[experimental] Mg (hcp): unit cell = a = 3.22 Å
[experimental] KCuF3 (I4/mcm, tetragonal distorted perovskite, 78 K): unit cell = a = 5.828 Å, c = 7.822 Å